Laboratory data

PbTe0.797Se0.2I0.003 (Fm-3m, rock salt, total, n-type, approximate, 298 K) was studied experimentally, and its thermal conductivity equals 2.2 W/(m K).
Pb0.9995In0.0005Te (polycrystal, 4.8e+18 carriers per cm³, total, n-type, spark plasma sintered, 300 K) was studied experimentally, and its thermal conductivity equals 2.2 W/(m K).
As measured, U (polycrystal, alpha, 922 K) is found to have a thermal conductivity of 38 W/(m K).
As measured, TiC (293 to 373 K) is found to have a thermal conductivity of 11 W/(m K).
As measured, Hg (solid, 173 K) is found to have a thermal conductivity of 30 W/(m K).
HfC (Fm-3m, ceramic, rock salt, 1273 K) was studied experimentally, and its thermal conductivity equals 25 W/(m K).
As measured, C (diamond, type IIb, 200 K) is found to have a thermal conductivity of 2180 W/(m K).
SnSe (polycrystal, 7.8e+18 carriers per cm³, n-type, 3% Sb-doped, sintered nanostructured, 300 K) was studied experimentally, and its thermal conductivity equals 0.35 W/(m K).